| formula | thermal conductivity [W/(m K)], experimental |
|---|---|
| Fe3O4 (magnetite, 126.5 K) | 7.4 |
| NbBe12 (polycrystal, 1700 K) | 32 |
| Ni (298 K) | 80 |
| AlN (ceramic, hexagonal, indicative value, 298 K) | 200 |
| SiC (ceramic, pressureless sintered, 3.12 g/cm3, 293 K) | 110 |
| CaF2 (at either 0 C or 20 C, 273 to 293 K) | 10 |
| CsBi4Te6 (along b, 250 K) | 1.5 |
| W (90 K) | 193 |
| Mg2Si (400 K) | 5.7 |
| Cu0.706Zn0.294 (brass with 30% Zn, taken as weight percent, 73 K) | 69 |
| Pd (600 K) | 76 |
| Re | 48 |
| Pb | 35 |
| Al2O3 (ceramic, porosity below 2%, 293 K) | 33 |
| MgO (0% porosity, 673 K) | 16 |
| ZnS (multispectral grade, hot isostatically pressed, 298 K) | 27 |
| Ge (300 K) | 64 |
| Ti (polycrystal, 373 K) | 21 |
| Al2O3 (ceramic, commercial alumina ceramic) | 19 |
| CaCO3 | 2.7 |
| Yb0.05Y0.95AlO3 (along c, 100 K) | 21 |
| Y2O3 (ceramic, black, 99% pure, H2-treated, 0.5-4% porosity, 293 K) | 19 |
| SiO2 (α-quartz, along c, 300 K) | 10 |
| TiO2 (rutile, along a, 366 K) | 5.5 |
| CaTiO3 (ceramic, 2.2% porosity, 1250 K) | 2.2 |
| Nb (293 K) | 54 |
| W (Im-3m, bcc) | 163 |
| Ti (commercial-purity titanium, 293 K) | 16 |
| C (graphite, pyrolytic, in the basal plane, 100 K) | 4970 |
| ThO2 (cubic, 978 K) | 3.3 |
| TaN (293 K) | 8.6 |
| In2Te3 (α, 300 K) | 1.1 |